{"formula": "Si3N4 (ceramic, hot pressed)", "source": "measured", "Young's modulus [GPa]": 303}
{"formula": "W (along [100])", "source": "measured", "Young's modulus [GPa]": 392}